Task: give the experimental result for CaF2 (298 to 573 K).
Answer: linear thermal expansion coefficient 22.3 10⁻⁶/K

Task: give the experimental result for GaAs (F-43m, zincblende, 298 K).
Answer: linear thermal expansion coefficient 6.63 10⁻⁶/K

Task: give the experimental result for Al2O3 (ceramic, porosity below 2%, 273 to 1273 K).
Answer: linear thermal expansion coefficient 8.1 10⁻⁶/K

Q: What linear thermal expansion coefficient has been measured for ZrC0.98 (mean linear coefficient)?
A: 7 10⁻⁶/K.

Q: What linear thermal expansion coefficient has been measured for BP (300 K)?
A: 3 10⁻⁶/K.

Q: What linear thermal expansion coefficient has been measured for Tl2Ba2CuO6 (tetragonal Tl-2201, along a, 20 to 294 K)?
A: 5.9 10⁻⁶/K.

Task: give the experimental result for HfB2 (ceramic, hexagonal).
Answer: linear thermal expansion coefficient 5.73 10⁻⁶/K

Task: give the experimental result for Zn.
Answer: linear thermal expansion coefficient 29.7 10⁻⁶/K